formula	activation energy of diffusion (lab-measured) [eV]
Si (interstitial diffusion, p-type Si, for Cr, 1173 to 1523 K)	1
MnPt3 (Pm-3m, L1_2 (Cu3Au type), for Mn, 1023 to 1283 K)	2.3
Si (intrinsic Si, singly negative vacancy component, for Si)	4.54
GaAs (self-diffusion, As overpressure about 1 atm, for Ga)	4.24
Au (for Au)	1.85
Fe (for P, 1223 to 1313 K)	1.9991
V (for C)	1.1838
Si (for Yb, 1220 to 1370 K)	0.95
Ni (below Curie temperature, for H)	0.41
SiO2 (amorphous, film, doped poly source, B below 1e19 cm-3, for B)	4.2
V (bcc, dilute limit, for T)	0.092
V (for H)	0.05
SiC (fast mechanism, for Be)	3.1
Fe2O3 (R-3c, α, hematite, corundum, fixed oxygen pressure, for Fe, 1023 to 1573 K)	4.87
Si (interstitial solute, for He)	0.58
Nb (average of experimental values, interstitial solute, for N)	1.52